Experimental results

By experiment, one obtains for ThN (under about 2 atm nitrogen) a melting point of 2820 °C. By experiment, one obtains for Na2CO3(H2O)10 (natron, incongruent) a melting point of 32 °C. By experiment, one obtains for Ag2SO4 a melting point of 657 °C. Measurements on PSF3 yield a melting point of -148.8 °C.